[measured] AlF3 (298 K): formation enthalpy = -1488 kJ/mol
[measured] TiB (298 K): formation enthalpy = -160.25 kJ/mol
[measured] Sc6WO12: formation enthalpy = -6577.2 kJ/mol
[measured] FeSi (298 K): formation enthalpy = -80.3 kJ/mol